Experimental results

## Zr2O(PO4)2 (Cmce, β, orthorhombic, mean linear, from cell parameters, 298 to 1273 K)
Experimental results
linear thermal expansion coefficient: 1.5 10⁻⁶/K

## SiC (ceramic, mean up to this temperature)
Experimental results
linear thermal expansion coefficient: 5.9 10⁻⁶/K

## Si (rounded literature value for wafer substrate)
Experimental results
linear thermal expansion coefficient: 3 10⁻⁶/K

## Ag (Fm-3m, fcc, 273 to 373 K)
Experimental results
linear thermal expansion coefficient: 19 10⁻⁶/K

## SiC (F-43m, β, ZnS type)
Experimental results
linear thermal expansion coefficient: 4.5 10⁻⁶/K

## Tc (P63/mmc, hcp, 293 K)
Experimental results
linear thermal expansion coefficient: 7 10⁻⁶/K

## LaSr2Mn1.6Ni0.4O7 (ceramic, apparent average in air, oxygen-nonstoichiometric, 300 to 900 K)
Experimental results
linear thermal expansion coefficient: 12.5 10⁻⁶/K

## TiO2 (P42/mnm, rutile, in the basal plane, 273 K)
Experimental results
linear thermal expansion coefficient: 6.7 10⁻⁶/K

## SiO2 (amorphous, 823 K)
Experimental results
linear thermal expansion coefficient: 0.5 10⁻⁶/K

## Al2TiO5 (pseudobrookite, Cmcm setting, along a, 293 to 1293 K)
Experimental results
linear thermal expansion coefficient: -3 10⁻⁶/K

## LaF3 (tysonite, in the basal plane, 300 K)
Experimental results
linear thermal expansion coefficient: 17 10⁻⁶/K

## SiC (β, 800 K)
Experimental results
linear thermal expansion coefficient: 4.5 10⁻⁶/K

## TiC (Fm-3m, NaCl type, 298 to 1773 K)
Experimental results
linear thermal expansion coefficient: 8.15 10⁻⁶/K

## ThS (300 to 1053 K)
Experimental results
linear thermal expansion coefficient: 10.2 10⁻⁶/K

## CaHfO3 (orthorhombic, 298 to 1273 K)
Experimental results
linear thermal expansion coefficient: 7.28 10⁻⁶/K

## YB6 (true coefficient, from linear fit in T over 273-973 K, 673 K)
Experimental results
linear thermal expansion coefficient: 7.69 10⁻⁶/K

## Cu (polycrystal, standard annealed copper wire)
Experimental results
linear thermal expansion coefficient: 16.9 10⁻⁶/K

## ZnO
Experimental results
linear thermal expansion coefficient: 7.2 10⁻⁶/K

## GaN (298 K)
Experimental results
linear thermal expansion coefficient: 3.72 10⁻⁶/K

## Al2O3 (R-3c, α (sapphire), high-temperature limit of fit, well above 200 K up to 374 K, along c)
Experimental results
linear thermal expansion coefficient: 7.07 10⁻⁶/K

## Bi0.5Sr0.5MnO3 (approximate mean value)
Experimental results
linear thermal expansion coefficient: 14 10⁻⁶/K

## SiC (ceramic, pressureless sintered with aids, density 3.13 g/cm3, 298 to 1473 K)
Experimental results
linear thermal expansion coefficient: 4.8 10⁻⁶/K

## MoBe12 (polycrystal, 300 to 589 K)
Experimental results
linear thermal expansion coefficient: 12.1 10⁻⁶/K

## Al2O3 (ceramic, 1500 K)
Experimental results
linear thermal expansion coefficient: 10.2 10⁻⁶/K